Laboratory data

LiH | lab-measured | zone-centre TO phonon 583.97 cm⁻¹